Measured properties

By experiment, one obtains for SiC (P63mc, 6H, 298 K) a unit cell of a = 3.082 Å, c = 15.118 Å. By experiment, one obtains for PbO2 (α, scrutinyite) a unit cell of a = 4.937 Å, b = 5.939 Å, c = 5.486 Å. By experiment, one obtains for MgZn2 (P63/mmc, C14) a unit cell of a = 5.17 Å, c = 8.5 Å. By experiment, one obtains for Cr2O3 (hexagonal) a unit cell of a = 4.959 Å, c = 13.594 Å. Measurements on Fe1.8Mn0.8Ca0.4(PO4)2 (graftonite) yield a unit cell of a = 8.91 Å, b = 11.58 Å, c = 6.239 Å. Measurements on Cd(VO)2(PO4)2 (β) yield a unit cell of a = 11.571 Å, b = 15.88 Å, c = 7.138 Å. Measurements on Pb6Bi2S9 (heyrovskyite) yield a unit cell of c = 4.13 Å. By experiment, one obtains for NdFe12B6 (R-3m, SrNi12B6 type, metastable hexagonal phase) a unit cell of a = 9.605 Å, c = 7.545 Å. By experiment, one obtains for LiAlSi2O6 (spodumene) a unit cell of a = 9.5 Å, c = 5.24 Å. Measurements on DyBa2SnO5.5 (powder, complex cubic perovskite, 298 K) yield a unit cell of a = 8.52 Å. By experiment, one obtains for LaNi5H3.12 (P6/mmm) a unit cell of a = 5.302 Å, c = 4.066 Å. By experiment, one obtains for Na4Cu8Ge3S12(H2O)2 (cubic) a unit cell of a = 17.574 Å. By experiment, one obtains for Nb5Ge3 (hexagonal, impurity phase in deposited Nb3Ge) a unit cell of a = 7.72 Å. By experiment, one obtains for Fe60Ga34As6 (ordered hexagonal) a unit cell of a = 8.126 Å, c = 4.988 Å. Measurements on TiAl (P4/mmm, L1_0) yield a unit cell of a = 4.004 Å. By experiment, one obtains for MoSe2 (R3m, 3R) a unit cell of c = 19.392 Å. By experiment, one obtains for KHg (triclinic) a unit cell of a = 6.59 Å, b = 6.76 Å, c = 7.06 Å. Measurements on Pd3Sn2 (P63/mmc, partially filled NiAs type (B8), alloy with 40 at.% Sn) yield a unit cell of a = 4.399 Å. Measurements on Zr3Cu (L1a) yield a unit cell of a = 4.54 Å, c = 3.72 Å. Measurements on CsPF6 (Fm-3m, cubic) yield a unit cell of a = 8.228 Å. Measurements on K7.2Tb3.6(SO4)9 (powder, monoclinic, unique axis c) yield a unit cell of a = 13.372 Å, b = 18.17 Å, c = 13.329 Å. By experiment, one obtains for AuCu3 (Pm-3m, auricupride, synthetic) a unit cell of a = 3.753 Å. By experiment, one obtains for Ca2SiO4 (γ, Pbnm setting) a unit cell of a = 5.081 Å, b = 11.224 Å, c = 6.778 Å. Measurements on Xe (cF4, 4.2 K) yield a unit cell of a = 6.132 Å. Measurements on Pd2MnAl (Pm-3m, B2, doubled cell, twice the B2 cube edge) yield a unit cell of a = 6.165 Å. Measurements on NaFe(H2O)6(SO4)2 (amarillite) yield a unit cell of a = 8.419 Å, b = 10.841 Å, c = 12.472 Å. By experiment, one obtains for Si8Mg2Al2O20(OH)2(H2O)8 (palygorskite, orthorhombic) a unit cell of a = 5.21 Å, b = 17.89 Å, c = 12.77 Å. Measurements on Te3Cl2 (monoclinic) yield a unit cell of a = 10.137 Å, b = 8.651 Å, c = 7.075 Å. Measurements on HUO2PO4(H2O)4 (P4/ncc, tetragonal) yield a unit cell of a = 6.995 Å, c = 17.491 Å. By experiment, one obtains for BaTiO3 (P4mm, ceramic, tetragonal perovskite, 298 K) a unit cell of a = 3.994 Å. Measurements on ErGa4Ti2 (I4/mmm, powder, YbMo2Al4 type) yield a unit cell of a = 6.706 Å, c = 5.47 Å. By experiment, one obtains for Cr3O4 (tetragonal) a unit cell of a = 6.145 Å.